UNiGa has a band gap of 0 eV. It is a metal. What is the band gap of La7Ni3? It has none, as it is a metal. What is the band gap of nickel monoxide (NiO)? It is 3.85 eV. The band gap of trinickel phosphide is 0 eV, as it is metallic.